Experimental results

## LiBrO3
Experimental results
melting point: 533 K

## BeO (most frequently reported value)
Experimental results
melting point: 2843 K

## TaC0.89
Experimental results
melting point: 4258 K

## Pu2C3
Experimental results
melting point: 2285 K

## CoI2 (CdI2 type)
Experimental results
melting point: 793 K

## Ar (solid, approximate normal melting point)
Experimental results
melting point: 84 K

## Hg2I2
Experimental results
melting point: 563.15 K

## BaCa(PO3)4
Experimental results
melting point: 1153 K

## Pt (fcc)
Experimental results
melting point: 2040 K

## NbO2
Experimental results
melting point: 2175 K

## CaI2 (hexagonal)
Experimental results
melting point: 1052 K

## H2PtCl6(H2O)6
Experimental results
melting point: 333.15 K

## Cu (Fm-3m, fcc)
Experimental results
melting point: 1358 K

## CoAs3 (skutterudite)
Experimental results
melting point: 1230 K

## VS (hexagonal, column does not distinguish melting from decomposition)
Experimental results
melting point: 2172 K

## CrB2
Experimental results
melting point: 2437 K